Values from experiment

compound	exciton binding energy (experimental) [meV]
AlN (P63mc, wurtzite)	53
CdS (A exciton, approximate)	30
CuCl (1s Z3 exciton)	213
ZnO	63.1
ZnS (298 K)	36
ZnO (298 K)	60
GaSe (free exciton)	20
ZnO (P63mc, wurtzite, exciton Rydberg)	63